Reported measurements

## ZnO (P63mc, wurtzite, A1, 298 K)
Lab-measured results
zone-centre TO phonon: 378 cm⁻¹